Laboratory data

composition	melting point (measured) [°C]
CuBr2	498
Se (gray)	217.4
ReB2 (congruent, approximate)	2400
AgI	554